By experiment, one obtains for Ba2PuPaO6 (cubic) a unit cell of a = 8.748 Å. Measurements on Cs2ThO3 (Fm-3m, cubic, NaCl type) yield a unit cell of a = 5.704 Å. Measurements on Na4K2(SO4)Ca2Cl2Si6Al6O24 (P63, microsommite) yield a unit cell of a = 22.142 Å, c = 5.345 Å. By experiment, one obtains for Tl (Im-3m, β, cubic) a unit cell of a = 3.882 Å. By experiment, one obtains for YNiGa (TiNiSi type) a unit cell of a = 6.891 Å, b = 4.297 Å, c = 7.307 Å. By experiment, one obtains for Cd3As2 (tetragonal) a unit cell of a = 12.67 Å, c = 25.48 Å. By experiment, one obtains for Nb0.8Au0.15Pt0.05 (Pm-3n, polycrystal, W3O type (cP8)) a unit cell of a = 5.209 Å. Measurements on K2(H2PO4)(H3P2O7) (monoclinic) yield a unit cell of a = 31.272 Å, b = 7.428 Å, c = 9.253 Å. Measurements on Pr2O2SO4 (powder, orthorhombic) yield a unit cell of b = 4.14 Å. Measurements on FeAl2 (triclinic) yield a unit cell of a = 4.88 Å, b = 6.46 Å, c = 8.8 Å. By experiment, one obtains for Sm(OH)2Cl (1s monoclinic) a unit cell of a = 6.186 Å. By experiment, one obtains for Nb2N (hcp) a unit cell of c = 4.956 Å. By experiment, one obtains for MnV2O4 (Fd-3m, cubic spinel, 298 K) a unit cell of a = 8.52 Å. Measurements on Nb2C (hcp) yield a unit cell of a = 3.12 Å, c = 4.95 Å. By experiment, one obtains for Pr2O3 (cubic D5_3) a unit cell of a = 11.138 Å. By experiment, one obtains for K3.86Na5.30(H3O)0.84Fe6O2(SO4)12(H2O)17 (P-3) a unit cell of a = 9.611 Å, c = 17.83 Å. Measurements on CdMo6S8 (R-3, Chevrel phase, rhombohedral, hexagonal axes) yield a unit cell of a = 9.437 Å, c = 10.729 Å. Measurements on Eu0.5Sr0.5Nb4O11 (tetragonal) yield a unit cell of a = 52.6 Å, c = 7.65 Å. By experiment, one obtains for CsCdTmTe3 (orthorhombic) a unit cell of a = 4.457 Å, b = 16.824 Å, c = 11.696 Å. By experiment, one obtains for Sr15.33Ru5.67Nd8.67O40 (structure not determined, space group uncertain) a unit cell of a = 5.707 Å, c = 18.15 Å. Measurements on MgNi2 (P63/mmc, Ni2Mg type) yield a unit cell of a = 4.815 Å, c = 15.8 Å. By experiment, one obtains for CoSe2 (hastite) a unit cell of a = 3.6 Å, b = 4.84 Å. Measurements on NiFe1.75Al0.25O4 (Fd-3m, spinel) yield a unit cell of a = 8.306 Å. By experiment, one obtains for Na2ThF6 (β2-Na2ThF6 type) a unit cell of a = 5.99 Å, c = 3.84 Å. By experiment, one obtains for UGa2 (orthorhombic, 4.2 K) a unit cell of a = 4.19 Å, b = 7.287 Å, c = 4.011 Å. Measurements on Be3P2 (Mn2O3 type) yield a unit cell of a = 10.15 Å. By experiment, one obtains for Gd3Ga5O12 (garnet) a unit cell of a = 12.384 Å. Measurements on Co3Sn2S2 (rhombohedral, 300 K) yield a unit cell of a = 5.369 Å. Measurements on K2Np(SeO3)2(HSeO3)2(H2O) (P4/mnc) yield a unit cell of a = 12.66 Å, c = 10.21 Å. Measurements on La3TiO4Cl5 yield a unit cell of a = 16.76 Å, b = 4.099 Å, c = 14.634 Å. By experiment, one obtains for FeF2 (P42/mnm, rutile type) a unit cell of a = 4.67 Å, c = 3.3 Å. By experiment, one obtains for ZrO2 (Fm-3m, fluorite) a unit cell of a = 5.07 Å.